Values from experiment

TiB1.43 (film, approximate highest value, {0001} textured sputtered coating, Ti-rich stacking faults) by measurement -> nanoindentation hardness 44 GPa
Cr0.4Mo0.6N (film, magnetron sputtered, before sulfurizing, 298 K) by measurement -> nanoindentation hardness 28 GPa
C (amorphous, film, diamond-like carbon, FCVA deposited, floating substrate voltage, 300 uN load) by measurement -> nanoindentation hardness 45 GPa
C (amorphous, film, amorphous carbon, monolithic film) by measurement -> nanoindentation hardness 9 GPa
CrN (Fm-3m, film, B1 NaCl type, sputtered 600 nm film on Si(100), nanocrystalline) by measurement -> nanoindentation hardness 19 GPa
Mg12ZnY (18R-LPSO, phase within cast Mg-Zn-Y-Mn alloy, 5 mN load) by measurement -> nanoindentation hardness 1.4 GPa
(ZrO2)0.92(Y2O3)0.08 (ceramic, cubic, 92% dense, microwave sintered) by measurement -> nanoindentation hardness 10 GPa
Al2O3 (film, ion beam sputtered, 400 nm thick) by measurement -> nanoindentation hardness 8.3 GPa
Si3N4 (amorphous, film, patterned coating labelled SiN, 298 K) by measurement -> nanoindentation hardness 14 GPa
Ni3Sn4 by measurement -> nanoindentation hardness 5 GPa
Al (high purity, contact depth 30 nm, indentation size effect) by measurement -> nanoindentation hardness 0.8 GPa
Si ((100) face, about 10 mN load, 298 K) by measurement -> nanoindentation hardness 12 GPa
Ta2O5 (amorphous, film, at 11 nm depth, 61 nm film on Si) by measurement -> nanoindentation hardness 8 GPa
ZrO2 (film, tetragonal, sol-gel coating fired at 500 C, 6.5 mN load, strained tetragonal phase tentatively identified) by measurement -> nanoindentation hardness 10 GPa
SiC (polycrystal, β, matrix of SiC/SiC fiber composite, approximate) by measurement -> nanoindentation hardness 38 GPa
Si3N4 (amorphous, film, patterned coating, nominally SiN, 298 K) by measurement -> nanoindentation hardness 14 GPa
TiO2 (film, approximate, reactive cathodic vacuum arc deposited) by measurement -> nanoindentation hardness 10 GPa
C (amorphous, film, a-C, sputter-deposited) by measurement -> nanoindentation hardness 14 GPa
Si (N-doped Czochralski wafer, annealed denuded zone, Berkovitch tip, 0.4 mN load) by measurement -> nanoindentation hardness 12 GPa
C (amorphous, film, amorphous carbon (a-C), cathodic arc, 400 nm thick on Si) by measurement -> nanoindentation hardness 38 GPa
Bi3Se2Te (film, 200 nm nanocrystalline PLD film, grown at 6.5e-1 Torr He) by measurement -> nanoindentation hardness 5.8 GPa
SiO2 (amorphous, fused silica, peak load 3836 uN) by measurement -> nanoindentation hardness 9.6 GPa
SiO2 (amorphous, fused silica, nominal value of calibration standard) by measurement -> nanoindentation hardness 9.2 GPa
C (amorphous, film, diamond-like carbon, sputtered at room temperature, 400 W, on Al) by measurement -> nanoindentation hardness 12 GPa